Values from experiment

| compound | unit cell, experimental |
|---|---|
| Fe (Im-3m, δ, bcc) | a = 2.93 Å |
| ZrO2 (monoclinic baddeleyite, 298 K) | a = 5.15 Å, b = 5.21 Å, c = 5.32 Å |
| NiO (undoped) | a = 4.177 Å |
| BaTiO3 (ceramic, tetragonal perovskite, 298 K) | a = 3.995 Å, c = 4.031 Å |